{"formula": "Si (linear fit)", "source": "measured", "temperature slope of the gap [meV/K]": -0.28}
{"formula": "EuSe (optical absorption threshold)", "source": "measured", "temperature slope of the gap [meV/K]": -0.32}
{"formula": "Sb2Se3 (Pnma)", "source": "measured", "temperature slope of the gap [meV/K]": -0.55}
{"formula": "C (Fd-3m, diamond, indirect gap, type IIb, optical transmission, 90 to 600 K)", "source": "measured", "temperature slope of the gap [meV/K]": -0.054}
{"formula": "AlAs (from fit to gap versus temperature, 300 K)", "source": "measured", "temperature slope of the gap [meV/K]": -0.4}
{"formula": "NaNO2 (same slope in ferroelectric and paraelectric regions, intrinsic absorption edge)", "source": "measured", "temperature slope of the gap [meV/K]": -0.73}
{"formula": "CdS (P63mc, wurtzite)", "source": "measured", "temperature slope of the gap [meV/K]": -0.52}
{"formula": "NaH3(SeO3)2 (β, below transition at -79 C, optical absorption edge)", "source": "measured", "temperature slope of the gap [meV/K]": -0.38}
{"formula": "GaAs (direct gap E0, linear coefficient)", "source": "measured", "temperature slope of the gap [meV/K]": -0.4}
{"formula": "PbTe (Fm-3m, NaCl type, 300 K)", "source": "measured", "temperature slope of the gap [meV/K]": 0.48}
{"formula": "CdTe (V-doped semi-insulating, shift of intrinsic photoconductivity peak, photoconductivity spectra, 80 to 320 K)", "source": "measured", "temperature slope of the gap [meV/K]": -0.46}
{"formula": "Ag8SnSe6 (γ, absorption edge shift)", "source": "measured", "temperature slope of the gap [meV/K]": -0.5}